Measured properties

Se (solid near melting point) by measurement -> volume thermal expansion coefficient 180 10⁻⁶/K
Na (194.4 K) by measurement -> volume thermal expansion coefficient 200 10⁻⁶/K
Mg2SiO4 (olivine (forsterite), 1073 K) by measurement -> volume thermal expansion coefficient 44 10⁻⁶/K
CuI (293 to 423 K) by measurement -> volume thermal expansion coefficient 67 10⁻⁶/K
Al2O3 by measurement -> volume thermal expansion coefficient 16 10⁻⁶/K
GdVO4 by measurement -> volume thermal expansion coefficient 22.7 10⁻⁶/K
Ag (298 K) by measurement -> volume thermal expansion coefficient 59.4 10⁻⁶/K
LiCl (mean over range, 89 to 194 K) by measurement -> volume thermal expansion coefficient 100 10⁻⁶/K
Pb0.8La0.2TiO3 (ceramic, cubic perovskite, above 130 C) by measurement -> volume thermal expansion coefficient 38.2 10⁻⁶/K
Mo (three times linear coefficient) by measurement -> volume thermal expansion coefficient 15 10⁻⁶/K
C (diamond, 293 K) by measurement -> volume thermal expansion coefficient 3.5 10⁻⁶/K
Mg2SiO4 (wadsleyite) by measurement -> volume thermal expansion coefficient 34 10⁻⁶/K
SiO2 (amorphous, fused silica, 1100 K) by measurement -> volume thermal expansion coefficient 1.4 10⁻⁶/K
Mn2SiO4 (500 K) by measurement -> volume thermal expansion coefficient 27.7 10⁻⁶/K
H2O (ice, 253 K) by measurement -> volume thermal expansion coefficient 149 10⁻⁶/K
(Mg0.4Fe0.6)2SiO4 (Fd-3m, spinel, in vacuum, from Grüneisen-theory fit to measured volumes, 1041 K) by measurement -> volume thermal expansion coefficient 27.1 10⁻⁶/K